Values from experiment

| formula | bond length [Å], experimental |
|---|---|
| UTl3 (Pm-3m, AuCu3 type, for U-Tl) | 3.315 |
| Rb (Im-3m, bcc, for Rb-Rb) | 4.86 |
| Cs2EuNb6Cl18 (R-3, for Eu-Cl) | 2.92 |
| BaMnF5(H2O) (equatorial F, shortest bond, for Mn-F) | 1.838 |
| NaN3 (for N-N) | 1.178 |
| Na8(AlSiO4)6(BH4)2 (P-43n, powder, sodalite, for Si-O) | 1.63 |
| EuZnGe (AlB2 type, within hexagonal nets, for Zn-Ge) | 2.519 |
| Pd16S7 (I-43m, cubic, shortest Pd-S bond, for Pd-S) | 2.27 |
| K2CuF4 (shortest bonds of distorted octahedron, for Cu-F) | 1.92 |
| ErBa2Cu3O6.99 (Pmmm, orthorhombic, Ba-O(4), O site partially occupied, for Ba-O) | 2.868 |
| Bi4Ge3O12 (I-43d, eulytite, shorter of two distances, for Bi-O) | 2.16 |
| MgB2 (P6/mmm, AlB2 type, for Mg-B) | 2.5 |
| BaNi(CN)4(H2O)4 (C2-N2, within cyanide, for C-N) | 1.163 |
| CaBr2(H2O)6 (P321, for Ca-O) | 2.47 |
| NaBr (Fm-3m, rock-salt, for Na-Br, 288 K) | 2.981 |
| K2GeF6 (P-3m1, powder, hexagonal, Mn4+-doped, prepared at 0 C, for Ge-F) | 1.776 |
| KMg3AlSi3O10(OH)2 (phlogopite, mean of six, M1 site, for Mg-O) | 2.063 |
| NaI (Fm-3m, NaCl structure, half the experimental lattice constant, for Na-I) | 3.24 |
| Pr (α, for Pr-Pr, 293 K) | 3.64 |
| YVO4 (I41/amd, zircon-type, for V-O) | 1.71 |
| BeF2 (amorphous, for Be-F) | 1.553 |
| TiO2 (I41/amd, anatase, four shorter bonds of the octahedron, for Ti-O) | 1.94 |
| Ni80P20 (amorphous, film, asymmetric line shape fit, for Ni-Ni, 78 K) | 2.52 |
| BiSe (P-3m1, trigonal, shortest of several Bi-Se distances, for Bi-Se) | 2.89 |